Values from experiment

Researchers measured Ge (Fd-3m, diamond, low frequency) and found that its static permittivity is 16.
When (PbFe0.5Nb0.5O3)0.53(PbFe0.6667W0.3333O3)0.30(PbMg0.3333Nb0.6667O3)0.17(PbTiO3)0.07 (ceramic, perovskite, with 0.2 wt% Mn oxide, 298 K) is measured, the static permittivity is 12000.